Experimental results

TiN (at 633 nm) | measured | refractive index 1.5
Fe2O3 (R-3c, at 589 nm, hematite, along c) | measured | refractive index 2.9
Se (amorphous, at 640 nm, glassy) | measured | refractive index 2.8
BaHPO4 (Pccn, at 589 nm, greatest principal value) | measured | refractive index 1.6
Si3N4 (film, antireflection coating material) | measured | refractive index 2
As2S3 (amorphous, at 1550 nm, approximate value) | measured | refractive index 2.4
Mn2Al12Si7O31(OH)6 (at 589 nm, davreuxite, least principal value) | measured | refractive index 1.7
Ca3Fe2(SiO4)3 (at 589 nm, andradite) | measured | refractive index 1.9
Al2Si2O5(OH)4 (powder, kaolinite, china clay pigment, mean index) | measured | refractive index 1.6
NaCl (approximately 1-5 um wavelength) | measured | refractive index 1.5
Al(OH)3 (at 589 nm, gibbsite, least principal value) | measured | refractive index 1.6
Rb2SeO4 (at 589 nm, greatest principal value, 298 K) | measured | refractive index 1.6
CsEr(SO4)2(H2O)4 (P21/c, at 665 nm, least principal value) | measured | refractive index 1.5
FeO(OH) (at 589 nm, goethite, least principal value) | measured | refractive index 2.3
Si (Fd-3m, at 2050 nm, diamond) | measured | refractive index 3.5
CaSiO3 (at 589 nm, β, wollastonite, middle principal value) | measured | refractive index 1.6